composition & method & grain-boundary energy [J/m²] \\
\hline
Pt & experiment & 0.78 \\